Reported measurements

By experiment, one obtains for Np a melting point of 913 K. By experiment, one obtains for Te a melting point of 723 K.